Values from experiment

By experiment, one obtains for AlC4B40 (R-3m, directly measured, approximate composition) a density of 2.52 g/cm³.
Measurements on NaAl3(PO4)2(OH)4 (brazilianite) yield a density of 2.9 g/cm³.
Measurements on Pb3O4 (powder, red lead pigment, specific gravity) yield a density of 8.8 g/cm³.
Measurements on MoO2.4F0.6 (Pm-3m, cubic ReO3 structure, X-ray density from cell) yield a density of 4.22 g/cm³.
Measurements on SrThO3 (perovskite, from unit-cell volume) yield a density of 7.068 g/cm³.
Measurements on Au (natural mineral, given as specific gravity) yield a density of 19.3 g/cm³.
By experiment, one obtains for As2Se3 (amorphous, glass) a density of 4.64 g/cm³.
Measurements on NH4Fe(SO4)2 (hexagonal, 295 K) yield a density of 2.49 g/cm³.
By experiment, one obtains for Hg5In2Se8 (cubic, calculated from lattice parameters) a density of 7.3918 g/cm³.
Measurements on Sn (β (white), bct) yield a density of 7.31 g/cm³.
By experiment, one obtains for Ce(SO4)2 (291 K) a density of 3.91 g/cm³.
Measurements on SnO2 yield a density of 6.99 g/cm³.